Laboratory data

- Ag0.915In0.085 (powder, 313 K): unit cell (measured) a = 4.12 Å
- Nb3Br8 (P-3m1, α): unit cell (measured) c = 12.93 Å
- RuPS (arsenopyrite type, 298 K): unit cell (measured) b = 5.77 Å
- CuGaTe2 (I-42d, chalcopyrite): unit cell (measured) a = 6.02 Å, c = 11.93 Å